Reported measurements

composition & method & work of adhesion [J/m²] \\
\hline
MgO ((100) face, solid metal particles, ultrahigh vacuum, with Ag) & experiment & 0.3 \\
MgO ((111) face, liquid metal, purified H2, as-received surface, with Sn, 873 K) & experiment & 0.084 \\
C ((111) face, diamond, liquid metal, face roughness Ra 0.051 um, with Au, 1373 K) & experiment & 0.081 \\
NiO (liquid metal, with Ni) & experiment & 3.57 \\
C (Fd-3m, diamond, liquid metal, with Sb, 1173 K) & experiment & 0.18 \\
CoO (liquid metal, with Ni, 1773 K) & experiment & 1.5 \\